Experimental results

NbC (approximate) was studied experimentally, and its Vickers hardness equals 17 GPa.